Reported measurements

Task: give the experimental result for Gd3Sc2Ga3O12 (undoped).
Answer: thermal conductivity 5.8 W/(m K)

Task: give the experimental result for Cu0.581Ni0.419 (373 K).
Answer: thermal conductivity 25.586 W/(m K)

Task: give the experimental result for Al (Fm-3m, 200 K).
Answer: thermal conductivity 237 W/(m K)

Task: give the experimental result for NH4H2PO4 (in the basal plane, 298 K).
Answer: thermal conductivity 1.2558 W/(m K)

Q: What thermal conductivity has been measured for CuBr (F-43m, sphalerite, 298 K)?
A: 1.1 W/(m K).

Q: What thermal conductivity has been measured for Pb (moderate temperatures, up to 400 F)?
A: 35.3 W/(m K).

Q: What thermal conductivity has been measured for Si3N4 (ceramic, β, hot-pressed, listed under casting direction)?
A: 110 W/(m K).

Q: What thermal conductivity has been measured for S (orthorhombic, 195 K)?
A: 0.431 W/(m K).